| formula | superconducting temperature [K], measured |
|---|---|
| SnMo6Se8 (PbMo6S8 type) | 6.8 |
| UBe13 (transition onset) | 0.9 |
| Lu2Fe3Si5 (P4/mnc, polycrystal, Sc2Fe3Si5 type) | 6 |
| Nb58Rh26Ni16 (amorphous) | 3.4 |
| Na0.28HfNCl (β) | 22 |
| RuSr2GdCu2O8 (Ru-1212, approximate, sample dependent) | 45 |
| Mo0.45Tc0.55 (Pm-3n, β, Cr3Si type) | 14 |
| HgBa2Ca2Cu3O8 (nominal formula, oxygen content 8+x) | 135 |